## TbCoO3 (perovskite type)
Experimental results
Néel temperature: 3.3 K

## Ba2FeF6 (I4/mmm)
Experimental results
Néel temperature: 48 K

## CeMn2Si2
Experimental results
Néel temperature: 379 K

## Ca2MnO4 (I4/mmm, tetragonal)
Experimental results
Néel temperature: 114 K

## NpFe2Ge2 (I4/mmm, ThCr2Si2 type)
Experimental results
Néel temperature: 28 K

## NdFe2Si2 (I4/mmm, BaAl4 type, Nd sublattice)
Experimental results
Néel temperature: 15.6 K

## TbPO4 (I41/amd, zircon)
Experimental results
Néel temperature: 2.28 K

## Ir0.25Mn0.75
Experimental results
Néel temperature: 780 K

## CsNiCl3 (P63/mmc, hexagonal)
Experimental results
Néel temperature: 4.85 K

## FeO(OH) (goethite, approximate)
Experimental results
Néel temperature: 373 K

## Mn2.8Fe0.2Si (Heusler type)
Experimental results
Néel temperature: 23 K

## Mn0.16Fe0.84Ge (P213, B20, helimagnetic ordering)
Experimental results
Néel temperature: 220 K